Values from experiment

When NH4HF2 (Pmna, orthorhombic F5_8) is measured, the melting point is 126 °C.
When FeAl2O4 (hercynite (spinel)) is measured, the melting point is 1780 °C.
Researchers measured Sb (trigonal) and found that its melting point is 630 °C.
When AgNbCl6 (incongruent) is measured, the melting point is 252 °C.
When GdCa4O(BO3)3 (Cm, congruent) is measured, the melting point is 1480 °C.
Researchers measured LiCl (cubic) and found that its melting point is 614 °C.
Researchers measured TaC (face-centred cubic) and found that its melting point is 3800 °C.
Researchers measured Na (Im-3m, bcc) and found that its melting point is 97.5 °C.
Researchers measured K2Mg(NO3)4 (congruent) and found that its melting point is 225 °C.
When Gd3Ga5O12 (Ia-3d, approximate) is measured, the melting point is 1720 °C.
Researchers measured Cu2ZnSnS4 (incongruent) and found that its melting point is 990 °C.
Researchers measured LiLuF4 (I41/a, scheelite) and found that its melting point is 860 °C.
When AgBiS2 (congruent) is measured, the melting point is 801 °C.
Researchers measured Gd3Sc2Ga3O12 (Ia-3d, garnet, Cr,Nd-doped) and found that its melting point is 1825 °C.
When NbC (cubic) is measured, the melting point is 3600 °C.
Researchers measured (NPF2)3 and found that its melting point is 28 °C.
Researchers measured TaB2 (congruent) and found that its melting point is 3050 °C.
Researchers measured K2B4O7 and found that its melting point is 814 °C.
Researchers measured TeBr2 (approximate) and found that its melting point is 210 °C.
Researchers measured Zn and found that its melting point is 419.13 °C.
When Zr5Pb3 is measured, the melting point is 1400 °C.
When FeMoO4 is measured, the melting point is 1115 °C.
Researchers measured CuFe2O4 and found that its melting point is 1560 °C.
When AgI (β, cubic) is measured, the melting point is 558 °C.